Laboratory data

Researchers measured Bi2Te3 (polycrystal, 4e+19 carriers per cm³, n-type, 47.8 wt% Te, 293 K) and found that its Seebeck coefficient is -179 μV/K.